Bandgap
- Ba2SnS5: 2.38 eV
- Cs2ZnGe3S8: 3.32 eV
- neodymium sesquisulfide (Nd2S3): 2.65 eV
- Li2SrSnS4: 3.1 eV